Measured properties

Q: What monoclinic angle β has been measured for NbCl5?
A: 90.69 °.